E_g(UFe₄P₁₂) = 0.05 eV.

Consider tin hexaselenohypodiphosphate, which has a bandgap of around 1.73 eV.